Values from experiment

Experiments find that Gd2O3 (Ia-3, C-type cubic (bixbyite), 298 K) has a formation enthalpy of -1830 kJ/mol. Experiment gives SrSiO3 (hexagonal) a formation enthalpy of -1646 kJ/mol. Experiments find that Li2Se (298.15 K) has a formation enthalpy of -419.2 kJ/mol. Experiments find that MgC2 (tetragonal, 298.15 K) has a formation enthalpy of 87.86 kJ/mol. Experiment gives PbWO4 (298 K) a formation enthalpy of -1121 kJ/mol. Experiment gives CaF2 (α, 298 K) a formation enthalpy of -1221.3 kJ/mol. Experiments find that Al2O3 (R-3c, α) has a formation enthalpy of -1690 kJ/mol. Experiment gives K2S (cubic, 298 K) a formation enthalpy of -376.6 kJ/mol. Experiments find that Sr(NO3)2 (cubic) has a formation enthalpy of -988 kJ/mol. Experiments find that BaH2 (Pnma, α, PbCl2 type, 298 K) has a formation enthalpy of -172 kJ/mol. Experiments find that Al0.45Cu0.55 (ζ, 298 K) has a formation enthalpy of -20.7 kJ/mol. Experiments find that U4O9 (cubic, 298 K) has a formation enthalpy of -4510 kJ/mol. Experiments find that MgO (Fm-3m, periclase, 298 K) has a formation enthalpy of -601.2 kJ/mol. Experiments find that Fe(VO3)2 (298 K) has a formation enthalpy of -1899 kJ/mol. Experiment gives ZnSeO4(H2O) (298.15 K) a formation enthalpy of -983.07 kJ/mol. Experiment gives B2O3 (amorphous, 298 K) a formation enthalpy of -1252.2 kJ/mol. Experiment gives FeSi2 a formation enthalpy of -81.9 kJ/mol. Experiments find that Hg4K has a formation enthalpy of -90 kJ/mol. Experiment gives ZnSO4 (zinkosite, 298 K) a formation enthalpy of -977.4 kJ/mol. Experiments find that UO2 (cubic, 298 K) has a formation enthalpy of -1085 kJ/mol. Experiments find that Pt(NH3)2I2 (cis, 298 K) has a formation enthalpy of -286.56 kJ/mol. Experiments find that ZnFe2O4 (298 K) has a formation enthalpy of -1179 kJ/mol. Experiments find that Li2Si2O5 (298.15 K) has a formation enthalpy of -2560.9 kJ/mol. Experiments find that UO3(H2O) (β, 298 K) has a formation enthalpy of -1533.4 kJ/mol. Experiment gives PtBr2 (298.15 K) a formation enthalpy of -100.4 kJ/mol. Experiments find that HPO3 (relative to white phosphorus, 298 K) has a formation enthalpy of -955 kJ/mol. Experiments find that LiBr(H2O) (298.15 K) has a formation enthalpy of -662.3 kJ/mol. Experiment gives Yb2(SO4)3(H2O)8 (C2/c, 298 K) a formation enthalpy of -6260 kJ/mol. Experiments find that HIO3 (orthorhombic) has a formation enthalpy of -236 kJ/mol. Experiment gives AgF (298 K) a formation enthalpy of -203 kJ/mol. Experiments find that C (Fd-3m, diamond, 298.15 K) has a formation enthalpy of 1.89 kJ/mol. Experiment gives Al2O3 (298 K) a formation enthalpy of -1669.8 kJ/mol.